PdHg (potarite) | lab-measured | density 15 g/cm³
Se (native selenium) | lab-measured | density 4.8 g/cm³
Ir | lab-measured | density 23 g/cm³
Pd3Pb2Se2 | lab-measured | density 10 g/cm³
Mn (δ) | lab-measured | density 6.3 g/cm³
CdS (hexagonal, 298 K) | lab-measured | density 4.8 g/cm³
UN (cubic) | lab-measured | density 14 g/cm³
Pu2C3 (I-43d, powder, body-centred cubic, X-ray density) | lab-measured | density 13 g/cm³
CuN3 (293 K) | lab-measured | density 3.3 g/cm³
K2Ag2SnTe4 (tetragonal, calculated from X-ray cell) | lab-measured | density 5.4 g/cm³
Ca10(SiO4)3(SO4)3(OH)2 (hydroxylellestadite, hexagonal) | lab-measured | density 3 g/cm³
Ce (one allotrope, not named, 293 K) | lab-measured | density 6.7 g/cm³
Ca2RuH6 (Fm-3m, fluorite-type metal lattice) | lab-measured | density 3.3 g/cm³
K2CS3(H2O) (P21/c, X-ray density) | lab-measured | density 1.8 g/cm³
KBF4 | lab-measured | density 2.5 g/cm³
MnTe (hexagonal, 298 K) | lab-measured | density 6 g/cm³
CuS (covelline, specific gravity of mineral) | lab-measured | density 4.6 g/cm³
BN (P63/mmc, hexagonal) | lab-measured | density 2.3 g/cm³
C (powder, graphite, synthetic graphite KS-44) | lab-measured | density 2.2 g/cm³
MnYb2S4 (Fd-3m, spinel) | lab-measured | density 5.4 g/cm³
HgI2 (α, tetragonal, 298 K) | lab-measured | density 6.4 g/cm³
SnCl2(H2O)2 (specific gravity, 288.65 K) | lab-measured | density 2.7 g/cm³
Cs2In6Ge3Te14 (trigonal, X-ray density) | lab-measured | density 5.3 g/cm³
CaHAsO4 (P-1, weilite, measured specific gravity) | lab-measured | density 3.5 g/cm³